Laboratory data

As measured, LaMn7O12 (monoclinic perovskite-like) is found to have a unit cell of a = 7.52 Å, b = 7.38 Å, c = 7.52 Å.

Be (Im-3m, β, bcc) was studied experimentally, and its unit cell equals a = 2.55 Å.

Sr10(PO4)4(GeO4)2 (P63/m, apatite) was studied experimentally, and its unit cell equals a = 9.83 Å, c = 7.34 Å.

As measured, FeS2 (marcasite) is found to have a unit cell of a = 4.44 Å, b = 5.42 Å, c = 3.39 Å.